Laboratory data

formula, source, density [g/cm³]
"Ni3Si2 (Cmc21, orthorhombic, calculated from X-ray lattice constants)", measured, 6.7
KBr, measured, 2.8
"Ag5Te3 (P6/mmm, stützite, calculated from cell)", measured, 8.2
"MgAl2O4 (spinel, natural, 298 K)", measured, 3.6
Ag2BaSnSe4 (orthorhombic), measured, 5.9
K2OsO2Cl4, measured, 3.4
As2O3 (arsenolite), measured, 3.9
CaC2 (III), measured, 2.2
"Mg5Al5Si6O21(OH)7 (powder, pumpellyite)", measured, 3.3
"Ta (bcc, 293 K)", measured, 17
As, measured, 5.7
"Cr (bcc, 293 K)", measured, 7.2
"FeSb2 (Pnnm, seinajokite, marcasite type)", measured, 8.3
Ba(Er0.5Pa0.5)O3 (perovskite-type), measured, 7.7
"KI (Fm-3m, NaCl structure, X-ray density, 298 K)", measured, 3.1
"LiAlSiO4 (eucryptite, specific gravity, natural mineral)", measured, 2.7